| compound | unit cell, experimental |
|---|---|
| YbIrSn (P-62m, Fe2P type) | a = 7.49 Å, c = 3.73 Å |
| As2Te3 | a = 14.4 Å |
| HfMo2O8 (P-31c, powder, trigonal (α)) | a = 10.109 Å, c = 11.751 Å |
| YBa2Cu2.9Ni0.1O7 (ceramic, nominal composition, oxygen content 7-delta) | a = 3.832 Å, b = 3.878 Å, c = 11.673 Å |
| Mn0.738Ga0.262 (fcc, quenched from 850 °C, 298 K) | a = 3.78 Å |
| CaZr4O9 (powder) | a = 17.79 Å, b = 14.52 Å, c = 12 Å |
| ZnLu2S4 (olivine type) | c = 6.261 Å |
| ZrSe2 (P-3m1, CdI2 type) | c = 6.129 Å |
| BaFeSi4O10 (P4/ncc) | a = 7.52 Å, c = 16.08 Å |
| FeSbTe (arsenopyrite type, 298 K) | c = 6.58 Å |
| NiO(OH) (powder, α, hexagonal cell, disordered layer structure) | a = 2.81 Å |
| SrGaF5 (P4, BaFeF5 type) | a = 14.23 Å, c = 14.54 Å |
| GaAs (cubic cell) | a = 5.6 Å |
| YVO4 (tetragonal) | a = 7.144 Å |
| Sr5(PO4)3OH (apatite) | a = 9.78 Å |
| SrZrO3 (perovskite, cubic or pseudocubic cell) | a = 4.101 Å |
| CuRh2Se4 (Fd-3m, spinel) | a = 10.263 Å |
| BaS3 (orthorhombic) | a = 8.337 Å, b = 9.659 Å, c = 4.83 Å |
| Mn (γ, tetragonal, face-centred cell, Z = 4) | c = 3.556 Å |
| Ce2SnSe4 (orthorhombic) | a = 11.8 Å, b = 14.05 Å, c = 4.12 Å |
| TbCo1.33Sn4.33 (PrRh1.33Sn4.33 type) | a = 9.501 Å |
| YbNi4B (P6/mmm, 298 K) | a = 4.935 Å |
| Bi2O3 (β) | a = 7.738 Å |
| Ce0.6Gd0.4O0.84F0.16FeAs | a = 3.964 Å, c = 8.553 Å |
| Ca2Al(AlSi3O10)(OH)2 (prehnite) | a = 4.65 Å, b = 5.48 Å, c = 18.49 Å |
| Pb3Fe2WO9 (Pm-3m, cubic perovskite) | a = 3.978 Å |
| Yb2S3 (Al2O3 type) | a = 6.772 Å, c = 18.28 Å |
| ScAl3 (Pm-3m, Cu3Au type) | a = 4.1 Å |
| PdP2 (PdP2 type, 298 K) | b = 5.856 Å |
| Ti5Sb3 (orthorhombic oP32) | b = 8.355 Å |
| AgGaGe3S8 (orthorhombic) | a = 11.888 Å, b = 22.723 Å, c = 6.876 Å |
| NOUF7 (pseudo-cubic, pseudo-cubic cell) | a = 5.29 Å |